Researchers measured SiC (P63mc, 6H, donor, hexagonal (h) carbon site, for N) and found that its defect level below the conduction band is 81 meV.

Researchers measured SiC (R3m, 15R, donor, c-site, for N, 4 K) and found that its defect level below the conduction band is 112 meV.